By experiment, one obtains for Ca (α, fcc, 298 K) a standard entropy of 42 J/(mol K).
Measurements on Co0.84Se (298 K) yield a standard entropy of 70 J/(mol K).